composition & method & density [g/cm³] \\
\hline
TaB2 (hexagonal, theoretical density) & experiment & 12.54 \\
Cs2U4O12 (α, rhombohedral, directly measured density) & experiment & 7.16 \\
KNiGa2(PO4)3(H2O)2 (monoclinic, calculated from X-ray cell, 150 K) & experiment & 3.286 \\
K2Mg(SO4)2(H2O)4 (leonite) & experiment & 2.2 \\
Ca2Si3O7(OH)2(H2O) (gyrolite, natural mineral, Mogy Guassu, minor Al and alkalis) & experiment & 2.409 \\
MnS (specific gravity relative to water) & experiment & 4 \\
PbCrO4 (P21/c, crocoite, natural crystal) & experiment & 6.06 \\
CaF2 (Fm-3m, fluorite, colorless) & experiment & 3.2 \\